Measured properties

| formula | refractive index, experimental |
|---|---|
| Si3N4 (amorphous, film, 298 K) | 2.08 |
| Zn2Fe(PO4)2(H2O)4 (at 589 nm, phosphophyllite, least principal value) | 1.597 |
| CaFeAlSiO6 (at 589 nm, clinopyroxene, least principal value) | 1.855 |
| Mg3B7O13Cl (at 589 nm, boracite, least principal value) | 1.66 |
| CaCO3 (Pnma, aragonite type, average over the principal directions) | 1.62 |
| ZnO (P63mc, at 632.8 nm, wurtzite, in the basal plane) | 1.9985 |
| Ca2Fe3O2(AsO4)3(H2O)2 (at 589 nm, kolfanite, middle principal value) | 1.923 |
| ZnS (at 600 nm, hexagonal (6mm), in the basal plane) | 2.363 |
| LiKSO4 (at 589 nm, hexagonal, in the basal plane) | 1.4723 |
| BeAl2O4 (at 589 nm, chrysoberyl, natural alexandrite, Cr-bearing, least principal value) | 1.746 |
| KPb2(NbO3)5 (at 589 nm, greatest principal value) | 2.4623 |
| Al2O3 (at THz frequencies, approximate) | 3.17 |
| As2O3 (Fd-3m, at 589 nm, arsenolite) | 1.755 |
| SiO2 (at 4000 nm, quartz, relative to air, in the basal plane, 293 K) | 1.4662 |
| Fe5(SO4)6(OH)2(H2O)20 (P-1, at 589 nm, copiapite, greatest principal value) | 1.577 |
| ZnTe (at 633 nm, cubic, point group -43m) | 2.99 |